Reported measurements

Experiments find that Mg has a heat capacity of 25.17 J/(mol K). Experiment gives Ag (298.15 K) a heat capacity of 25.41 J/(mol K). Experiments find that Fe2SiO4 (Pnma, fayalite, 298.15 K) has a heat capacity of 132.8 J/(mol K). Experiments find that Sn (mean over range, 273 to 373 K) has a heat capacity of 27.6 J/(mol K). Experiments find that Y has a heat capacity of 26.7 J/(mol K). Experiments find that BeO (295 K) has a heat capacity of 27.2 J/(mol K). Experiments find that As (mean over 0-100 C, 273 to 373 K) has a heat capacity of 25.5 J/(mol K). Experiment gives Si (mean over the range, 273 to 373 K) a heat capacity of 20.4 J/(mol K). Experiments find that MgS (298 K) has a heat capacity of 45.6 J/(mol K). Experiment gives Bi2O3 (monoclinic, 298 K) a heat capacity of 113.88 J/(mol K). Experiments find that Mg (298 K) has a heat capacity of 24.72 J/(mol K). Experiment gives Rh (fcc, 273 K) a heat capacity of 25.4 J/(mol K). Experiments find that Sn (typical value, moderate temperatures) has a heat capacity of 25 J/(mol K). Experiment gives AlN (300 K) a heat capacity of 32 J/(mol K). Experiment gives Cs2U2O7 (from fitted heat capacity equation, 298.15 K) a heat capacity of 231.2 J/(mol K). Experiments find that Na4P2O7 (298 K) has a heat capacity of 241.12 J/(mol K).